Experiment gives TiO2 (P42/mnm, rutile, 298 K) a shear modulus of 110 GPa.
Experiments find that Gd (α, 298 K) has a shear modulus of 21.8 GPa.
Experiment gives Al (polycrystal, listed as C44 of isotropic polycrystal) a shear modulus of 25 GPa.
Experiments find that Pd (polycrystal, 298 K) has a shear modulus of 48 GPa.